Reported measurements

Cu (electrolytic tough pitch, commercial purity, 298 K) by measurement -> heat capacity 24.5 J/(mol K)
Zn3N2 (Ia-3, 298 K) by measurement -> heat capacity 109.3 J/(mol K)
FeS (α, 298 K) by measurement -> heat capacity 50.5 J/(mol K)
C (P63/mmc, graphite, pseudo-crystal pyrolytic graphite, 298 K) by measurement -> heat capacity 8.53 J/(mol K)
Ga (298 K) by measurement -> heat capacity 26.07 J/(mol K)
W (bcc, wire, 273 to 373 K) by measurement -> heat capacity 25.7 J/(mol K)
NaAl3Si3O10(OH)2 (paragonite (ordered), 298 K) by measurement -> heat capacity 321.5 J/(mol K)
NaAlO2 (298 K) by measurement -> heat capacity 73.34 J/(mol K)
Al2O3(H2O) (diaspore, 298 K) by measurement -> heat capacity 106.19 J/(mol K)
As2O3 (313 K) by measurement -> heat capacity 101 J/(mol K)
Si (298 K) by measurement -> heat capacity 19.4 J/(mol K)
CuMg2 (290 to 373 K) by measurement -> heat capacity 73.86 J/(mol K)